According to lab measurements, NpS3 (monoclinic) has a unit cell of a = 5.36 Å, b = 3.87 Å, c = 18.1 Å.
In the laboratory, Pb3In6.67S13 (B2/m setting, unique axis c) shows a unit cell of a = 38.13 Å, b = 13.81 Å, c = 3.87 Å.
In the laboratory, PrBaCoCuO5 (P4/mmm, polycrystal, tetragonal double perovskite, oxygen content 5+delta) shows a unit cell of a = 3.917 Å, b = 3.917 Å, c = 7.706 Å.
According to lab measurements, PbCu(OH)AsO4 (duftite) has a unit cell of a = 7.768 Å, b = 9.211 Å, c = 5.999 Å.
In the laboratory, PbI2 (2H) shows a unit cell of a = 4.557 Å, c = 6.979 Å.
In the laboratory, Na0.2WO3 (tetragonal) shows a unit cell of a = 12.1 Å, c = 3.7 Å.
According to lab measurements, B (β-rhombohedral) has a unit cell of a = 10.94 Å, c = 23.81 Å.
In the laboratory, YBa2Cu3O6.93 (ceramic, as-synthesized, slow cooled in O2) shows a unit cell of a = 3.819 Å, b = 3.888 Å, c = 11.693 Å.
In the laboratory, Mn1.992Al0.008O3 (Ia-3, β-Mn2O3 type, cubic) shows a unit cell of a = 9.412 Å.
In the laboratory, BaWO4 (I41/a, powder, scheelite, 303 K) shows a unit cell of a = 5.614 Å, c = 12.715 Å.
In the laboratory, SrZrO3 (orthorhombic) shows a unit cell of a = 5.814 Å, b = 8.196 Å, c = 5.792 Å.
According to lab measurements, CoZr2 (I4/mcm, CuAl2 type) has a unit cell of a = 6.367 Å, c = 5.513 Å.
According to lab measurements, Nb0.45Os0.55 (I-43m, α-Mn) has a unit cell of a = 9.72 Å.
According to lab measurements, (K0.9Na0.05)2(Al1.05Fe0.93Li0.67)2(Al0.91Si3.09)2O20((OH)0.4F0.6)4 (zinnwaldite 1M) has a unit cell of a = 5.296 Å, b = 9.14 Å, c = 10.096 Å.
In the laboratory, Ba0.95Ca0.05Ti0.95Sn0.05O3 (P4mm, powder, tetragonal, two-phase refinement, coexisting with orthorhombic phase, 300 K) shows a unit cell of a = 4 Å, c = 4.012 Å.
According to lab measurements, Ca2Nd8(SiO4)6O2 (P63/m, apatite) has a unit cell of a = 9.52 Å, c = 7 Å.
According to lab measurements, Al6Mn (orthorhombic) has a unit cell of a = 6.49 Å, b = 7.55 Å, c = 8.87 Å.
In the laboratory, GdRu2 (P63/mmc, MgZn2 type (C14)) shows a unit cell of a = 5.276 Å, c = 8.904 Å.
According to lab measurements, V3B4 (D7_b (Ta3B4 type)) has a unit cell of a = 3.052 Å, c = 2.98 Å.
In the laboratory, CaGaF5 (α, CaCrF5 type) shows a unit cell of a = 8.88 Å, b = 6.42 Å, c = 7.47 Å.
In the laboratory, FeSO4(H2O)4 (powder, rozenite) shows a unit cell of a = 5.966 Å, b = 13.615 Å, c = 7.965 Å.
In the laboratory, Sc0.030U0.970Be13 shows a unit cell of a = 10.252 Å.
According to lab measurements, Au2MnAl (Fm-3m, L21, 298 K) has a unit cell of a = 6.36 Å.
In the laboratory, NpFe2 (polycrystal, Laves phase) shows a unit cell of a = 7.144 Å.